Values from experiment

Researchers measured Al (for Al) and found that its Frenkel pair formation energy is 3.9 eV.
Researchers measured UO2 (for O, 593 to 1123 K) and found that its Frenkel pair formation energy is 3.1 eV.
When EuF2 (Fm-3m, fluorite, anion Frenkel pair, from intrinsic and extrinsic slopes, for F) is measured, the Frenkel pair formation energy is 1.78 eV.
Researchers measured CaF2 (for F) and found that its Frenkel pair formation energy is 2.82 eV.
Researchers measured AgCl (cation Frenkel defect, enthalpy, for Ag) and found that its Frenkel pair formation energy is 1.45 eV.
When AgI (P63mc, β, wurtzite, approximate, for Ag) is measured, the Frenkel pair formation energy is 0.7 eV.
When BaF2 (Fm-3m, fluorite, anion Frenkel pair, for F) is measured, the Frenkel pair formation energy is 1.9 eV.
When AgBr (Fm-3m, rocksalt, enthalpy, cation Frenkel pair, for Ag) is measured, the Frenkel pair formation energy is 1.27 eV.
When CaF2 is measured, the Frenkel pair formation energy is 2.7 eV.
When AgCl (for Ag) is measured, the Frenkel pair formation energy is 1.45 eV.
When UO2 (fluorite, for O) is measured, the Frenkel pair formation energy is 3.4 eV.
When Cu (electron irradiated, for Cu) is measured, the Frenkel pair formation energy is 4.2 eV.
Researchers measured AgBr (Fm-3m, rock-salt, for Ag) and found that its Frenkel pair formation energy is 1.2 eV.
When AgCl (cation Frenkel, enthalpy at elevated temperatures, for Ag) is measured, the Frenkel pair formation energy is 1.47 eV.
When Al (neutron irradiated, for Al) is measured, the Frenkel pair formation energy is 4.3 eV.
Researchers measured SrO (anion Frenkel defects assumed in interpretation, for O) and found that its Frenkel pair formation energy is 3 eV.
When AgBr (for Ag) is measured, the Frenkel pair formation energy is 1.26 eV.
Researchers measured AgCl (for Ag) and found that its Frenkel pair formation energy is 1.4 eV.
When AgCl (Fm-3m, rocksalt, Debye-Hückel corrected, for Ag) is measured, the Frenkel pair formation energy is 1.55 eV.
Researchers measured SrF2 (for F, 503 to 1253 K) and found that its Frenkel pair formation energy is 2.4 eV.
When BaF2 (anion Frenkel pair, for F) is measured, the Frenkel pair formation energy is 1.81 eV.
Researchers measured SrCl2 (Fm-3m, fluorite, anion Frenkel pair, well below Tc, for Cl) and found that its Frenkel pair formation energy is 1.9 eV.
Researchers measured PbF2 (Fm-3m, fluorite, for F) and found that its Frenkel pair formation energy is 1.1 eV.
Researchers measured BaF2 (anion Frenkel, for F) and found that its Frenkel pair formation energy is 1.9 eV.
When BaF2 (Fm-3m, fluorite, anion Frenkel pair, well below Tc, for F) is measured, the Frenkel pair formation energy is 1.8 eV.
Researchers measured CdTe (F-43m, zincblende) and found that its Frenkel pair formation energy is 1.04 eV.